Laboratory data

Measurements on TlBa2Ca4Cu5O12.5 (nominal composition) yield a superconducting temperature of 117 K.